Eg(PbBi₂Te₄) = 0.2 eV.

Bi₄B₂O₉ possesses a band gap of around 3.02 eV.